| formula | heat capacity [J/(mol K)], experimental |
|---|---|
| K (Im-3m, bcc, 298 K) | 29.5 |
| Al2O3 (κ, 298 K) | 80.7 |
| TiN (99.5% TiN, 298.16 K) | 37.04 |
| Fe0.947O (298 K) | 48.12 |